Q: What nanoindentation hardness has been measured for Cu4Al3 (polycrystal, ζ, 500 mN load)?
A: 8.5 GPa.

Q: What nanoindentation hardness has been measured for Bi2Te2.7Se0.3 (polycrystal, ball milled and hot pressed)?
A: 1.2 GPa.